- AsS (at 589 nm, realgar): birefringence (measured) 0.166
- S (at 589 nm, mineral sulfur): birefringence (measured) 0.287
- CaCO3 (R-3c, at 589 nm, calcite, negative uniaxial): birefringence (measured) 0.172
- LiB3O5 (at 532 nm, orthorhombic): birefringence (measured) 0.046